Laboratory data

[experimental] B4C (R-3m, rhombohedral): hole mobility = 2 cm²/(V s)
[experimental] Cu2ZnSnS4 (film, 7e+16 carriers per cm³, p-type, Cu/(Zn+Sn) = 0.83, Zn/Sn = 1.15): hole mobility = 12.9 cm²/(V s)
[experimental] Si (doped with 1e17 Au per cm3, 300 K): hole mobility = 200 cm²/(V s)
[experimental] GaN (Hall, 300 K): hole mobility = 24 cm²/(V s)
[experimental] Ga0.84Mn0.16As (no compensating donors): hole mobility = 0.5 cm²/(V s)
[experimental] GaAs (2.3e+16 carriers per cm³, p-type, Ag-diffused at 1000 C, compensated, Hall): hole mobility = 415 cm²/(V s)
[experimental] CsSnI3 (p-type, 298 K): hole mobility = 585 cm²/(V s)
[experimental] InP (purest available material, drift, 300 K): hole mobility = 150 cm²/(V s)
[experimental] GaAs (maximum (intrinsic or purest) value, 300 K): hole mobility = 400 cm²/(V s)
[experimental] InAs (F-43m, zincblende, typical moderately doped material, 300 K): hole mobility = 200 cm²/(V s)
[experimental] GaSb (1e+17 carriers per cm³, typical value, Hall, 77 K): hole mobility = 2500 cm²/(V s)
[experimental] ZnSe (film, 4e+16 carriers per cm³, p-type, N-doped, Hall, 293 K): hole mobility = 39.3 cm²/(V s)
[experimental] C (Fd-3m, diamond, doping 1e16 cm-3): hole mobility = 2000 cm²/(V s)
[experimental] Si (low-field): hole mobility = 500 cm²/(V s)
[experimental] Cs2SnI6 (1e+14 carriers per cm³, p-type, doped with SnI2, Hall): hole mobility = 42 cm²/(V s)
[experimental] CdSiAs2 (I-42d, chalcopyrite): hole mobility = 500 cm²/(V s)
[experimental] Si (high-purity, undoped): hole mobility = 450 cm²/(V s)
[experimental] Si (heavy holes, 300 K): hole mobility = 480 cm²/(V s)
[experimental] InSb (heavy holes, 300 K): hole mobility = 750 cm²/(V s)
[experimental] ZnSnSb2 (1e+20 carriers per cm³, p-type, 300 K): hole mobility = 70 cm²/(V s)
[experimental] Si (pure material, approximate guide value, 300 K): hole mobility = 450 cm²/(V s)
[experimental] Si0.38Ge0.62 (film, 1.1e+20 carriers per cm³, polycrystalline CVD film, boron-doped p-type, annealed at 450 C, Hall, 298 K): hole mobility = 13.45 cm²/(V s)
[experimental] In0.53Ga0.47As (bulk, not two-dimensional gas, 300 K): hole mobility = 300 cm²/(V s)
[experimental] CoP3 (polycrystal, 2.7e+19 carriers per cm³, skutterudite, p-type, hot-pressed, 97.5% dense, Hall, 298 K): hole mobility = 493 cm²/(V s)